Reported measurements

formula	unit cell (measured)
Al4Si4O10(OH)8 (kaolinite)	a = 5.15 Å, b = 8.95 Å, c = 7.39 Å
MgZn2 (hexagonal, disc-shaped precipitate in Mg-Zn alloy)	c = 8.48 Å
W5Si3 (P63/mcm, Mn5Si3 type, carbon-stabilised)	a = 7.19 Å
Pb8K2(PO4)6 (apatite)	a = 9.826 Å, c = 7.304 Å
Sr (Im-3m, β, bcc, 820 to 1042 K)	a = 4.87 Å
Fe(NH3)6Br2 (K2PtCl6 type)	a = 10.47 Å
K0.95Li0.05Ta0.61Nb0.39O3 (Pm-3m, cubic perovskite, 298 K)	a = 3.988 Å
MnCoVAl (Fm-3m, polycrystal, L2_1 Heusler, as-cast, partial atomic disorder, 298 K)	a = 5.811 Å